Experimental results

SiC (P63mc, film, 2e+17 carriers per cm³, 6H, n-type epitaxial layer, As-doped, 77 K) by measurement -> electron mobility 41 cm²/(V s)
CdS (film, n-type, close-spaced epitaxial film on GaAs(111)) by measurement -> electron mobility 241 cm²/(V s)
ZnO (film, 9.7e+19 carriers per cm³, n-type, P-implanted, unannealed, defective film, Hall, 298 K) by measurement -> electron mobility 0.727 cm²/(V s)
ZnO (film, 2e+16 carriers per cm³, n-type, PLD on c-plane sapphire, 298 K) by measurement -> electron mobility 155 cm²/(V s)